Experimental results

- SiO2 (low-temperature tridymite): density (measured) 2.26 g/cm³
- Pt0.552Rh0.448 (293 K): density (measured) 17.6 g/cm³
- CuBr (γ, 289 K): density (measured) 5.132 g/cm³
- InAs (967 K): density (measured) 5.525 g/cm³